compound & method & unit cell \\
\hline
CsH2PO4 (monoclinic, paraelectric, standard primitive P2_1/m setting, 298 K) & experiment & a = 7.912 Å, b = 6.383 Å, c = 4.88 Å \\